- TiO2 (TiO2(B)): unit cell (measured) a = 12.17 Å, b = 3.74 Å, c = 6.52 Å
- ThGeSe (tetragonal): unit cell (measured) a = 4.033 Å, c = 17.57 Å
- H2O2 (tetragonal): unit cell (measured) a = 4.03 Å, c = 8.04 Å
- Ca0.76Th0.24F2.48 (Fm-3m, fluorite, limiting solid solution, interstitial anions): unit cell (measured) a = 5.588 Å
- Pd7P3 (R3, rhombohedral): unit cell (measured) a = 11.976 Å, c = 7.055 Å
- SmAu0.95Ga3.05 (I4/mmm, Al4Ba type): unit cell (measured) a = 4.251 Å, c = 10.809 Å
- PbCO3 (cerussite, aragonite type): unit cell (measured) a = 6.152 Å, b = 8.436 Å, c = 5.195 Å
- Gd2TiO5 (monoclinic, defect fluorite): unit cell (measured) a = 15.49 Å, b = 5.25 Å, c = 15.28 Å